Values from experiment

composition & method & unit cell \\
\hline
P4Se3 (α, 265 K) & experiment & a = 11.788 Å, b = 9.72 Å, c = 26.254 Å \\
Au7In3 (P-3, Au7In3 type) & experiment & a = 12.215 Å, c = 8.509 Å \\